Values from experiment

Measurements on HfN yield a density of 14 g/cm³.
By experiment, one obtains for CaMgSiO4 (Pnma, olivine) a density of 3 g/cm³.
By experiment, one obtains for C (amorphous, film, ta-C, filtered cathodic vacuum arc, 75-90% sp3) a density of 3.1 g/cm³.
Measurements on La2(CO3)3(H2O)5 (298 K) yield a density of 2.6 g/cm³.
By experiment, one obtains for Ce (Fm-3m, γ, fcc, 298 K) a density of 6.8 g/cm³.
Measurements on Fe2SiO4 (Pnma, olivine, 298 K) yield a density of 4.4 g/cm³.
Measurements on MgHPO4(H2O)7 (C2/c, phosphorroesslerite, natural crystal) yield a density of 1.7 g/cm³.
By experiment, one obtains for HoB4 a density of 6.8 g/cm³.
Measurements on Cu2S (high-chalcocite, II, hexagonal, X-ray density, 425 K) yield a density of 5.8 g/cm³.
By experiment, one obtains for Hf (α, 300 K) a density of 13 g/cm³.
By experiment, one obtains for CaMgFe(PO4)2(OH)(H2O)4 (segelerite) a density of 2.7 g/cm³.
By experiment, one obtains for Cr2GaN (hexagonal, calculated from lattice parameters) a density of 6.8 g/cm³.
Measurements on NaHSO4(H2O) (Cc, matteuccite) yield a density of 2.1 g/cm³.
Measurements on LiF (griceite, initial density of shock-wave samples) yield a density of 2.6 g/cm³.
By experiment, one obtains for Al2O3 (amorphous) a density of 3.4 g/cm³.
By experiment, one obtains for CdS (α, hexagonal) a density of 4.8 g/cm³.